Cu2Al2(AsO4)2(OH)4(H2O) (luetheite) by measurement -> unit cell a = 14.743 Å, b = 5.093 Å, c = 5.598 Å
Mg1.2Fe1.6Ti0.2O4 (Fd-3m, polycrystal, spinel, quenched from 1200 C) by measurement -> unit cell a = 8.392 Å
SiO2 (β-quartz, high-temperature phase) by measurement -> unit cell a = 4.997 Å, c = 5.455 Å
Nb0.51N0.49 (P63/mmc, δ, hexagonal) by measurement -> unit cell a = 2.968 Å, c = 5.535 Å
KTmS2 (R-3m, α-NaFeO2 type) by measurement -> unit cell a = 3.997 Å, c = 21.84 Å
LiH (Fm-3m, rock-salt, tritide, 7LiT isotopic composition, 298 K) by measurement -> unit cell a = 4.063 Å
(NH4)2CrO4 by measurement -> unit cell a = 12.3 Å
Fe5N2 (P6322, siderazot) by measurement -> unit cell a = 4.678 Å, c = 4.369 Å
Be (hexagonal, 298 K) by measurement -> unit cell a = 2.286 Å, c = 3.583 Å
MnSn(OH)6 (Pn-3, powder) by measurement -> unit cell a = 7.88 Å
Nb0.435Hf0.565 (cubic, annealed at 1000 C and quenched) by measurement -> unit cell a = 3.42 Å
NaCeS2 (Fm-3m, NaCl type) by measurement -> unit cell a = 5.832 Å
Ag0.952Sb0.048 (1939 angstrom, possibly kX, 291 K) by measurement -> unit cell a = 4.106 Å
YFe11Ti (I4/mmm, ThMn12 type) by measurement -> unit cell c = 4.79 Å
Al10Fe3Ni (hexagonal) by measurement -> unit cell c = 7.668 Å
MgO (powder, from nitrate calcined at 700 C) by measurement -> unit cell a = 4.211 Å
K2AlF5 (K2AlF5-2, orthorhombic Pbcn, 293 K) by measurement -> unit cell a = 7.181 Å, b = 12.659 Å, c = 9.884 Å
Al3Mn (orthorhombic) by measurement -> unit cell a = 12.59 Å, b = 12.42 Å, c = 14.79 Å
BaSO4 (barite, Pbnm setting, synthetic) by measurement -> unit cell a = 7.144 Å, b = 8.865 Å, c = 5.445 Å
PbUF6 (P-3c1, LaF3 type) by measurement -> unit cell a = 7.245 Å, c = 7.355 Å
FeAl2(SO4)4(H2O)22 (halotrichite) by measurement -> unit cell b = 24.29 Å, c = 6.179 Å
TaC (face-centred cubic) by measurement -> unit cell a = 4.455 Å
KFe3(SO4)2(OH)6 (jarosite, synthetic) by measurement -> unit cell c = 17.192 Å
Te(OH)6(Cs2NaP3O9) by measurement -> unit cell a = 12.946 Å, b = 9.174 Å, c = 13.406 Å